The energy gap is 4.4 eV in HgCl2, against 1.58 eV in Re6Se8Cl2.